[measured] Ni (at high temperature, in vacuum or inert gas): mean surface energy = 1.725 J/m²
[measured] TiO2 (powder): mean surface energy = 0.65 J/m²
[measured] TiO2 (P42/mnm, rutile, average surface, from nanoparticles): mean surface energy = 2.2 J/m²
[measured] Au (approximate value, average over orientations): mean surface energy = 1.5 J/m²